Laboratory data

formula, source, shear modulus [GPa]
Ir (298 K), experimental, 220